Values from experiment

compound	superconducting temperature (measured) [K]
Ti0.962V0.038 (α' martensite)	3.6
YBa2Cu3O7 (Pmmm, approximate maximum value)	93
NbSe2 (P63/mmc, 2H, bulk)	7.2
YbBa2Cu3O7 (ceramic, orthorhombic 1-2-3, transition midpoint; oxygen content 7-delta)	92